formula & method & magnetic order \\
\hline
FeF2 (P42/mnm, rutile, spins along c) & experiment & antiferromagnetic \\
TlMnF4(H2O) (canted, weak ferromagnetism) & experiment & antiferromagnetic \\
NpAs (Fm-3m, NaCl type, AFM-I type below 140 K) & experiment & antiferromagnetic \\
Sr2NiReO6 & experiment & ferrimagnetic \\
GdMnO3 (perovskite, canted) & experiment & antiferromagnetic \\
Cr (Im-3m, bcc, incommensurate sinusoidal spin-density wave) & experiment & antiferromagnetic \\
Cs2MnCl4(H2O)2 (triclinic) & experiment & antiferromagnetic \\
NaFeAs (stripe order) & experiment & antiferromagnetic \\
Fe2Cr0.95Mn0.05Al (simple cubic, disordered) & experiment & ferromagnetic \\
Tb (planar ferromagnet, low-temperature phase) & experiment & ferromagnetic \\
NiI2 & experiment & antiferromagnetic \\
CrAs (F-43m, film, zincblende, epitaxial on GaAs(001), hysteresis at 300 K) & experiment & ferromagnetic \\
MnPSe3 (R-3, Neel-type) & experiment & antiferromagnetic \\
Ho2O2SO4 (orthorhombic) & experiment & antiferromagnetic \\
HoNiO3 (perovskite) & experiment & antiferromagnetic \\
CuCl0.95Br0.05LaNb2O7 (P4/mmm, collinear) & experiment & antiferromagnetic \\
CaCu3Pt4O12 (quadruple perovskite) & experiment & antiferromagnetic \\
Fe (Fm-3m, fcc) & experiment & antiferromagnetic \\
EuFe4Sb12 & experiment & ferrimagnetic \\
Rb2Fe4Se5 (I4/m, iron-vacancy-ordered phase) & experiment & antiferromagnetic \\
GdMn0.9Fe0.1O3 (Pnma, polycrystal, perovskite) & experiment & ferrimagnetic \\
Ge0.48Mn0.52 (amorphous, film) & experiment & ferromagnetic \\
TbSe (Fm-3m) & experiment & antiferromagnetic \\
Cr0.9513Fe0.0433Mn0.0054 (bcc) & experiment & antiferromagnetic \\
Mn2O3 (β (braunite)) & experiment & antiferromagnetic \\
Pb3Fe2TeO9 (cubic perovskite) & experiment & antiferromagnetic \\
LaMnO3 & experiment & antiferromagnetic \\
CrVO4 & experiment & antiferromagnetic \\
ZrZn2 (weak ferromagnet, crystalline) & experiment & ferromagnetic \\
Nd0.7Y0.3MnO3 (A-type, Mn spins along b) & experiment & antiferromagnetic \\
IrMn3 (Pm-3m, L12 (AuCu3 type), triangular configuration) & experiment & antiferromagnetic \\
YCo3 (amorphous, film, nominal composition, sputtered, 4.2 K) & experiment & ferromagnetic \\